Reported measurements

Researchers measured AgCl (Fm-3m, rocksalt, jump types not distinguished, Debye-Hückel interactions included, for Ag) and found that its interstitial migration energy is 0.055 eV.
When Si (interstitial 3d impurity, migration enthalpy from diffusion, for Ni) is measured, the interstitial migration energy is 0.47 eV.
Researchers measured Al2O3 (for Al) and found that its interstitial migration energy is 3.97 eV.
When Zn (hcp, self-interstitial, for Zn) is measured, the interstitial migration energy is 0.015 eV.
When Al (fcc, self-interstitial, for Al) is measured, the interstitial migration energy is 0.12 eV.
When AgBr (collinear interstitialcy motion, for Ag) is measured, the interstitial migration energy is 0.04 eV.
Researchers measured Ag (fcc, for Ag) and found that its interstitial migration energy is 0.088 eV.
Researchers measured Ni (Fm-3m, fcc, self-interstitial, stage I after low-temperature irradiation, for Ni) and found that its interstitial migration energy is 0.15 eV.
Researchers measured Si (impurity interstitial Al, p-type, without free-carrier injection, for Al) and found that its interstitial migration energy is 1.27 eV.
Researchers measured BaF2 (Fm-3m, fluorite, for F) and found that its interstitial migration energy is 0.76 eV.
When AgBr (for Ag) is measured, the interstitial migration energy is 0.1 eV.
When Ag0.7Zn0.3 (self-interstitial) is measured, the interstitial migration energy is 0.41 eV.